composition & method & formation enthalpy [kJ/mol] \\
\hline
Tm2O3 (298 K) & experiment & -1889.9 \\